Experimental results

composition, source, density [g/cm³]
CsRhPdF6 (cubic), experimental, 5.02
"Na2B4O7(H2O)10 (borax, specific gravity relative to water)", experimental, 1.74
"Nb (bc cubic, 293 K)", experimental, 8.57
CaSO4 (anhydrite), experimental, 2.96
GaN (298 K), experimental, 6.15
"ZnIn2Se4 (tetragonal, calculated from X-ray cell)", experimental, 5.443
"Te (trigonal, 298 K)", experimental, 6.24
Am2S3, experimental, 8.5